Laboratory data

Mo (bcc, 2273 K) by measurement -> resistivity 60 μΩ cm
Cu50Zr50 (amorphous, metallic glass) by measurement -> resistivity 178 μΩ cm
ZrH1.66 (face-centred cubic, 293 K) by measurement -> resistivity 68 μΩ cm
Sb (trigonal, in the basal plane, 298 K) by measurement -> resistivity 42.6 μΩ cm
Yb (Fm-3m, fcc, 298 K) by measurement -> resistivity 25.1 μΩ cm
Cr (bulk metal) by measurement -> resistivity 12.7 μΩ cm
Ca70Mg30 (amorphous, metallic glass) by measurement -> resistivity 43.7 μΩ cm
Cu0.140Ni0.860 (polycrystal, 273 K) by measurement -> resistivity 22 μΩ cm
TaC (298 K) by measurement -> resistivity 25 μΩ cm
V2AsC (300 K) by measurement -> resistivity 130 μΩ cm
Cr (polycrystal, 573.2 K) by measurement -> resistivity 25.2 μΩ cm
Re (573 K) by measurement -> resistivity 40 μΩ cm
Sb (current 83 deg from trigonal axis, approximate absolute value, in the basal plane, 348 K) by measurement -> resistivity 53.37 μΩ cm
Ag (conductivity, electrolytic, 465.3 K) by measurement -> resistivity 2.608 μΩ cm
Pt (polycrystal, 99.8% purity, 293 K) by measurement -> resistivity 10.8 μΩ cm
Cu (electrical conductivity) by measurement -> resistivity 1.678 μΩ cm
AuMn (at the Néel temperature, includes spin-disorder scattering, 500 K) by measurement -> resistivity 61 μΩ cm
Al (300 K) by measurement -> resistivity 2.733 μΩ cm
Ce (Im-3m, δ, bcc, 1041 K) by measurement -> resistivity 123 μΩ cm
Tm (residual resistivity subtracted, 295 K) by measurement -> resistivity 62 μΩ cm
TaB (rhombic) by measurement -> resistivity 100 μΩ cm
TiSi2 (film, C54, approximate, after second anneal) by measurement -> resistivity 15 μΩ cm
Fe (bcc, 293 K) by measurement -> resistivity 10 μΩ cm
GdB6 (arc-melted, 298 K) by measurement -> resistivity 31 μΩ cm